compound & method & core-level binding energy [eV] \\
\hline
Co3O4 (film, 2p3/2, for Co) & experiment & 779.82 \\
Cr2O3 (2p3/2, for Cr) & experiment & 577 \\
CsBr (4p3/2, for Cs) & experiment & 158.6 \\
Al2SiO5 (sillimanite, 2p, referenced to C 1s at 285.0 eV, for Al) & experiment & 74.9 \\
MgSeO4 (1s, for Mg) & experiment & 1304.7 \\
Tm (4d, for Tm) & experiment & 175.5 \\
LiNi0.65Co0.15Mn0.2O2 (R-3m, 2p3/2, Ni2+ component, for Ni) & experiment & 853.5 \\
Sb2O5 (film, Sb 3d5/2, surface oxide on InSb, C 1s at 284.8 eV, for Sb) & experiment & 530.9 \\